Experimental results

Experiment gives GaAs (undoped, 300 K) a work function of 4.7 eV.